## Se (amorphous, film, 298 K)
Measured results
density: 4.2 g/cm³

## Sm2Pb(SiSe4)2 (trigonal, calculated from X-ray cell)
Measured results
density: 5.8 g/cm³

## B4C (reinforcement particles)
Measured results
density: 2.5 g/cm³

## KFe(MoO4)2 (P-3c1)
Measured results
density: 3.5 g/cm³

## SmI2 (monoclinic)
Measured results
density: 5.4 g/cm³

## C (black form)
Measured results
density: 2.2 g/cm³

## KMgCl3(H2O)6 (carnallite)
Measured results
density: 1.6 g/cm³

## Pb6Bi2S9 (aschamalmite, calculated from cell data)
Measured results
density: 7.3 g/cm³

## Al2Sr (Imma, orthorhombic)
Measured results
density: 3.1 g/cm³

## Mg3Si4O10(OH)2 (talc, specific gravity)
Measured results
density: 2.7 g/cm³

## NdPO4 (P21/c, monazite, natural mineral, calculated from cell)
Measured results
density: 5.4 g/cm³

## Pb2SiS4 (monoclinic, directly measured density)
Measured results
density: 5.4 g/cm³

## W0.50Ta0.50Se2 (R-3m, powder, CdCl2 type, X-ray density)
Measured results
density: 9 g/cm³

## MgCrO4(H2O)7 (P212121, orthorhombic)
Measured results
density: 1.7 g/cm³

## Au0.687Ag0.313 (80 wt% Au, 20 wt% Ag contact alloy, average value, 293 K)
Measured results
density: 16 g/cm³

## Rb (Im-3m, bcc)
Measured results
density: 1.5 g/cm³

## SiO2 (amorphous, quartz glass, glass fibre, purity at least 99.9%)
Measured results
density: 2.2 g/cm³

## LiAlSiO4 (R-3, eucryptite, calculated from X-ray cell)
Measured results
density: 2.7 g/cm³

## MoS2
Measured results
density: 5 g/cm³

## Mo2C (hexagonal)
Measured results
density: 9.1 g/cm³

## CdS (P63mc, greenockite, wurtzite type, X-ray density)
Measured results
density: 4.8 g/cm³

## InAsO4(H2O) (triclinic, calculated from X-ray cell)
Measured results
density: 4.6 g/cm³

## Er (hexagonal, 298 K)
Measured results
density: 9 g/cm³

## GeO2 (tetragonal)
Measured results
density: 6.2 g/cm³

## Hf2AlC (P63/mmc, theoretical density from lattice parameters)
Measured results
density: 9.9 g/cm³

## CaAg2H (powder, orthorhombic)
Measured results
density: 6.1 g/cm³

## Re (hcp, 293 K)
Measured results
density: 21 g/cm³

## CaAl2Si7O18(H2O)6 (heulandite, specific gravity of mineral)
Measured results
density: 2.2 g/cm³

## SiC (β (fcc))
Measured results
density: 3.2 g/cm³

## Mn4AsSi3O12(OH) (P21/c, tiragalloite, measured specific gravity)
Measured results
density: 3.8 g/cm³

## Nb2SnC (P63/mmc, theoretical density from lattice parameters)
Measured results
density: 8.4 g/cm³

## Pt (printed as specific gravity)
Measured results
density: 22 g/cm³